{"formula": "InCl3", "source": "measured", "formation enthalpy [kJ/mol]": -540}
{"formula": "AlAu (assumed ordered)", "source": "measured", "formation enthalpy [kJ/mol]": -77}